{"formula": "GaN (deep acceptor, Mn3+/2+, for Mn)", "source": "measured", "defect level above the valence band [eV]": 1.8}
{"formula": "Si (acceptor, upper of two levels, for Pt)", "source": "measured", "defect level above the valence band [eV]": 0.92}
{"formula": "C (diamond, acceptor (0/-), substitutional, for B)", "source": "measured", "defect level above the valence band [eV]": 0.4}
{"formula": "Ge (p-type, for Ni-H complex)", "source": "measured", "defect level above the valence band [eV]": 0.15}
{"formula": "Ge (donor, for Au)", "source": "measured", "defect level above the valence band [eV]": 0.053}
{"formula": "Si (for CrB pair)", "source": "measured", "defect level above the valence band [eV]": 0.27}
{"formula": "GaP (B-centre, optical threshold for holes, for Cu, 85 K)", "source": "measured", "defect level above the valence band [eV]": 0.72}
{"formula": "SiC (acceptor, for Al)", "source": "measured", "defect level above the valence band [eV]": 0.27}
{"formula": "Si (hole trap, thermal emission activation energy, B-doped, laser-annealed, for interstitial Fe)", "source": "measured", "defect level above the valence band [eV]": 0.45}
{"formula": "GaN (P63mc, acceptor, for Hg)", "source": "measured", "defect level above the valence band [eV]": 0.41}
{"formula": "Si (double donor, interstitial, activation energy, for Hf)", "source": "measured", "defect level above the valence band [eV]": 0.32}
{"formula": "GaSb (acceptor, for Li, 300 K)", "source": "measured", "defect level above the valence band [eV]": 0.1}